Reported measurements

Measurements on InP (at 225.4 nm) yield an extinction coefficient of 2.562.
By experiment, one obtains for Pt (film, at 700 nm, 44 nm thin film, from fit to measured reflection absorbances) an extinction coefficient of 3.68.
By experiment, one obtains for Mo (at 1240 nm) an extinction coefficient of 5.58.
By experiment, one obtains for MoO3 (film, at 550 nm, CVD on Si at 150 °C, effective value) an extinction coefficient of 0.08.
By experiment, one obtains for GaAs (at 1e+06 nm, at 300 GHz, partly sample-dependent) an extinction coefficient of 0.003.
Measurements on C (at 633 nm, graphite, along c) yield an extinction coefficient of 0.72.
Measurements on Mo (at 124 nm) yield an extinction coefficient of 0.99.
By experiment, one obtains for SiC (at 10600 nm) an extinction coefficient of 1.21.
By experiment, one obtains for Pb (film, at 1800 nm, 78 K) an extinction coefficient of 10.2.
Measurements on Ge2Sb2Te5 (film, at 650 nm, hexagonal) yield an extinction coefficient of 4.3.
By experiment, one obtains for Ag (at 496 nm) an extinction coefficient of 3.09.
Measurements on Cr (film, at 1611 nm) yield an extinction coefficient of 4.31.
Measurements on CdTe (at 633 nm) yield an extinction coefficient of 0.24.
By experiment, one obtains for Si (at 400 nm) an extinction coefficient of 0.3.
By experiment, one obtains for Ag (film, at 500 nm) an extinction coefficient of 2.87.
Measurements on Be (at 413.3 nm, 298 K) yield an extinction coefficient of 3.14.
Measurements on Cr3Si (film, at 12398 nm, polycrystalline film) yield an extinction coefficient of 16.561.
Measurements on Rh (at 579 nm) yield an extinction coefficient of 4.67.
Measurements on Cu (at 589 nm, bulk metal surface in vacuum) yield an extinction coefficient of 2.62.
Measurements on Si (Fd-3m, at 620 nm, diamond cubic) yield an extinction coefficient of 0.022.
Measurements on Cu (at 750 nm) yield an extinction coefficient of 4.62.
Measurements on KCl (at 25000 nm) yield an extinction coefficient of 0.000657.
Measurements on SnTe (at 632.8 nm) yield an extinction coefficient of 5.311.
Measurements on Al (film, at 40 nm, 298 K) yield an extinction coefficient of 0.0116.
Measurements on Al (film, at 300 nm) yield an extinction coefficient of 3.33.
Measurements on B (at 6.6 nm, near absorption edge, low-absorption side) yield an extinction coefficient of 0.00041.
By experiment, one obtains for K (at 589 nm, bulk, measured behind glass) an extinction coefficient of 1.5.
By experiment, one obtains for SiO (at 240 nm) an extinction coefficient of 0.7.
By experiment, one obtains for Ag (at 2250 nm) an extinction coefficient of 15.4.
Measurements on Ag (at 61.99 nm, 298 K) yield an extinction coefficient of 0.714.
Measurements on Si (at 632.8 nm) yield an extinction coefficient of 0.0165.
By experiment, one obtains for Pt (at 9540 nm, 298 K) an extinction coefficient of 36.7.